Reported measurements

Q: What isomer shift has been measured for XeF4 (solid, against NaI(129) source, liquid helium temperature, zero within error, for Xe)?
A: 0.1 mm/s.

Task: give the experimental result for EuAl4 (against Eu2O3, for Eu, 77 K).
Answer: isomer shift -11.4 mm/s